Experimental results

Experiment gives NaF (Fm-3m, rock salt, elastic) a Debye temperature of 474.5 K.
Experiments find that SmS (Fm-3m, NaCl structure, from measured elastic constants, elastic) has a Debye temperature of 268 K.
Experiments find that LiTaO3 (diffraction) has a Debye temperature of 452 K.
Experiment gives SnF2 (monoclinic, from Hill average velocities, elastic, 293 K) a Debye temperature of 198.4 K.
Experiments find that Al63.5Cu24.5Fe12 (icosahedral quasicrystal, Mackay-type, calorimetric) has a Debye temperature of 539 K.
Experiments find that Cr (from about half the Debye temperature up to it, calorimetric) has a Debye temperature of 450 K.
Experiments find that KCl (Fm-3m, NaCl structure, low-temperature limit, calorimetric, 0 K) has a Debye temperature of 235.1 K.
Experiment gives BeF2 (amorphous, low-temperature limit) a Debye temperature of 390 K.